Experiment gives Fe3O4 (in 1 atm oxygen) a melting point of 1580 °C.
Experiment gives CsPd3Cl7 (incongruent) a melting point of 361 °C.
Experiment gives SnCl2(H2O)2 (monoclinic, incongruent, decomposes on melting) a melting point of 38 °C.
Experiments find that Rb2NbCl4 has a melting point of 718 °C.
Experiments find that Pd3Si has a melting point of 1070 °C.
Experiment gives Ga2O3 (C2/m, β, approximate) a melting point of 1780 °C.
Experiments find that SrO (Fm-3m, B1) has a melting point of 2660 °C.
Experiments find that H2SO4(H2O)6 (incongruent) has a melting point of -54 °C.
Experiments find that ReF3O2 has a melting point of 95 °C.
Experiment gives LiF (approximate) a melting point of 850 °C.
Experiments find that Gd2O3 (C2/m, monoclinic) has a melting point of 2350 °C.
Experiments find that InI3 (yellow form) has a melting point of 210 °C.
Experiment gives Cu2ZnGeSe4 (incongruent) a melting point of 890 °C.
Experiments find that ZnO (approximate) has a melting point of 1980 °C.
Experiment gives MnFe2O4 a melting point of 1600 °C.
Experiments find that Cu2Sn4S9 (cubic, incongruent) has a melting point of 665 °C.
Experiment gives HfO2 a melting point of 2770 °C.
Experiment gives KBr (Fm-3m, NaCl type) a melting point of 730 °C.
Experiments find that Zn(BrO3)2(H2O)6 has a melting point of 100 °C.
Experiments find that CdDy2Te4 (Fd-3m, spinel, incongruent) has a melting point of 1000 °C.
Experiments find that Sb (grey) has a melting point of 630 °C.
Experiment gives K4CdCl6 (incongruent) a melting point of 476 °C.
Experiment gives MnMoO4 (approximate) a melting point of 1130 °C.
Experiments find that Al2O3 (ceramic, 99% Al2O3 ceramic) has a melting point of 2020 °C.
Experiment gives NaCa2Mg2V3O12 (Ia-3d, garnet, congruent, approximate) a melting point of 1160 °C.
Experiments find that Na3AlF6 (cryolite) has a melting point of 1010 °C.
Experiment gives Ag2CdSnSe4 (orthorhombic, incongruent) a melting point of 635 °C.
Experiment gives K2Hg6S7 (congruent) a melting point of 556 °C.
Experiment gives TaB2 (hexagonal) a melting point of 3040 °C.
Experiment gives SnF2 a melting point of 210 °C.
Experiment gives SiF4 a melting point of -90 °C.
Experiment gives NbC a melting point of 3610 °C.